Reported measurements

Rh | experimental | superconducting temperature 0.00032 K
RhBi | experimental | superconducting temperature 2.1 K
Li2Mo6S8 (hR15 (Mo6PbS8)) | experimental | superconducting temperature 4.2 K
Pb (Pb I) | experimental | superconducting temperature 7.2 K